Laboratory data

- AsS (P21/m, realgar, 298 K): density (experimental) 3.591 g/cm³
- Al2Si2O5(OH)4 (powder, kaolin, typical pigment, from specific gravity): density (experimental) 2.5 g/cm³
- H2TeO3 (298 K): density (experimental) 3 g/cm³
- B50C2 (P42/nnm, α-tetragonal boron type): density (experimental) 2.43 g/cm³
- Te (printed as specific gravity): density (experimental) 6.25 g/cm³
- Al2O3 (whisker, given as specific gravity): density (experimental) 3.9 g/cm³
- SiO2 (P41212, low cristobalite, calculated from X-ray cell): density (experimental) 2.33 g/cm³
- Al (approximate value, 373 K): density (experimental) 2.7 g/cm³
- Al2SiO4F2 (topaz, natural blue gem, specific gravity): density (experimental) 3.56 g/cm³
- NaCl: density (experimental) 2.167 g/cm³
- ZrSiO4 (I41/amd, zircon, average specific gravity): density (experimental) 4.7 g/cm³
- Ag8GeTe6 (γ, cubic): density (experimental) 7.3 g/cm³